Experimental results

## Al13Co4 (m-Al13Co4)
Experimental results
monoclinic angle β: 108 °

## Lu2Si2O7 (thortveitite type, monoclinic)
Experimental results
monoclinic angle β: 101.95 °

## Cu4SnS4 (α, monoclinic, 170 K)
Experimental results
monoclinic angle β: 100.84 °

## Na6CdSn4S12 (monoclinic)
Experimental results
monoclinic angle β: 108.56 °

## (NH4)2Mn(SO4)2(H2O)6 (Tutton salt)
Experimental results
monoclinic angle β: 107 °

## Cu3.21Bi4.79S9 (pavonite homologue N=4)
Experimental results
monoclinic angle β: 100.2 °

## Cu2Se (monoclinic)
Experimental results
monoclinic angle β: 90.38 °

## Rb2Cr2O7 (monoclinic)
Experimental results
monoclinic angle β: 93.4 °

## K3BP3O9(OH)3 (monoclinic)
Experimental results
monoclinic angle β: 118.35 °

## Mn2Os(CN)6(H2O)8 (monoclinic)
Experimental results
monoclinic angle β: 98.6 °

## CaTiF5 (CaCrF5 type)
Experimental results
monoclinic angle β: 115.7 °

## Ca4H25.184O13.36Si16.4Al7.6O48 (leonhardite (LAU), 15 K)
Experimental results
monoclinic angle β: 112.01 °